Experimental results

| composition | refractive index, experimental |
|---|---|
| W (at 579 nm, bulk sample, 298 K) | 2.76 |
| LiNbO3 (R3c, at 633 nm, lithium niobate type, in the basal plane) | 2.286 |